Measured properties

composition, source, reflectance [%]
"Pd11Te2Se2 (Fd-3m, at 546 nm, miessiite)", lab-measured, 51.63
"H2O (at 1500 nm, ice, incidence about 15 degrees)", lab-measured, 1.62
"NiAs (P63/mmc, niccolite, visible light, along c)", lab-measured, 52
"Cu2O (Pn-3m, at 589 nm, cuprite)", lab-measured, 24.6
"Pt (film, at 10000 nm)", lab-measured, 96.2
"AgSbS2 (Cc, at 640 nm, miargyrite, R2, higher of two polarisations)", lab-measured, 35.6
"CuCo2S4 (at 546 nm, carrollite)", lab-measured, 45
"Au (film, at 1000 nm)", lab-measured, 98.2
"C (at 589 nm, graphite, maximum of anisotropic reflectance)", lab-measured, 23.5
"As4S4 (P21/c, at 540 nm, realgar)", lab-measured, 22.4
"CoAl (Pm-3m, at 290 nm, CsCl structure, polished and annealed, hemispherical collection, 298 K)", lab-measured, 38
"Pb13CuSb7S24 (Pmn21, at 700 nm, R1 of bireflectance pair, polished section)", lab-measured, 37.4